Measured properties

- InSb (solid at its melting point): density (experimental) 5.76 g/cm³
- Ca3(HSiO4)2(H2O)2 (afwillite, listed as specific gravity): density (experimental) 2.62 g/cm³
- Ce2(SO4)3(H2O)9 (P63/m, hexagonal): density (experimental) 2.831 g/cm³
- Pa (tetragonal, 298 K): density (experimental) 15.37 g/cm³
- Sc2(WO4)3: density (experimental) 4.49 g/cm³
- NaMgF3 (perovskite (orthorhombic), 298 K): density (experimental) 3.058 g/cm³
- CaMg(CO3)2 (dolomite): density (experimental) 2.85 g/cm³
- Na2BiMn2V3O12 (Ia-3d, garnet): density (experimental) 4.658 g/cm³
- PtO (tetragonal, 298 K): density (experimental) 14.1 g/cm³
- PrB6 (cubic, theoretical density from lattice): density (experimental) 4.84 g/cm³
- MgSO3(H2O)6: density (experimental) 1.725 g/cm³
- TlGaSnSe4 (cubic): density (experimental) 5.77 g/cm³
- Sr5(AsO4)3OH (P63/m, apatite, X-ray density): density (experimental) 4.476 g/cm³
- CaB2Si2O8 (danburite, specific gravity, 298 K): density (experimental) 3 g/cm³
- TaB: density (experimental) 14.29 g/cm³
- KH2PO4 (298 K): density (experimental) 2.338 g/cm³
- Mg0.79Fe0.21SiO3 (majorite): density (experimental) 3.74 g/cm³
- Ca2Mg5Si8O22(OH)2 (tremolite, 298 K): density (experimental) 2.976 g/cm³
- RhBi2 (α): density (experimental) 11.86 g/cm³
- ThGeSe (experimental density): density (experimental) 8.75 g/cm³
- MgSO3(H2O)3 (orthorhombic, calculated crystallographic density): density (experimental) 2.117 g/cm³
- Ir2Be17: density (experimental) 5.38 g/cm³
- SiC (theoretical density): density (experimental) 3.22 g/cm³
- ThOS: density (experimental) 8.78 g/cm³